Measured properties

formula & method & density [g/cm³] \\
\hline
Ca2Fe5Si8O22(OH)2 (ferroactinolite) & experiment & 3.4 \\